Laboratory data

Task: give the experimental result for K0.9Mo6O17 (P-3, trigonal).
Answer: unit cell a = 5.538 Å, c = 13.656 Å

Q: What unit cell has been measured for Ge3Bi2Te6 (trigonal)?
A: c = 62.59 Å.